composition, source, effective paramagnetic moment [μB]
"K2MoF8 (for Mo, 298 K)", measured, 0.2
K2BaCo(NO2)6 (for Co), measured, 1.85
"ZrCo2Zn20 (Fd-3m, for Co)", measured, 1.1
"PrNi (Curie-Weiss, paramagnetic state, for Pr)", measured, 3.9
"MnF3 (Curie-Weiss fit above about 50 K, for Mn)", measured, 5
GdRh2 (for Gd), measured, 7.65
"GdNi2B2C (for Gd, along a)", measured, 8.33
PrNi2P2 (for Pr), measured, 3.4
"GdAs (cubic, for Gd)", measured, 8.2
"MnS (P63mc, γ, B4, for Mn)", measured, 6.1
K3Co(NO2)6(H2O) (for Co), measured, 0.79
"TiCl3 (α, room-temperature moment, reduced by antiferromagnetic interaction, for Ti, 298 K)", measured, 1.31
UN (for U), measured, 3.11
Dy0.6Ho0.4Al2 (average per rare-earth atom), measured, 10.7
(NH4)2Mn(SO4)2(H2O)6 (for Mn), measured, 5.89
FeCl2 (for Fe), measured, 5.23
TmAl3 (for Tm), measured, 7.68
"RbCrF3 (for Cr, 60 to 570 K)", measured, 4.9
"Au49Al34Yb17 (Tsai-type icosahedral quasicrystal, Curie-Weiss fit above about 100 K, for Yb)", measured, 3.91
"Fe3W3C (η-carbide type, for Fe)", measured, 0.85
"Ti6O11 (average per Ti atom, above the transition up to 500 K, temperature-independent term subtracted, for Ti)", measured, 0.481
"Er (polycrystal, per Er atom, for Er)", measured, 9.91
"HoZnSi (P6/mmm, AlB2 type, for Ho)", measured, 10.61
DyAl3 (for Dy), measured, 10.85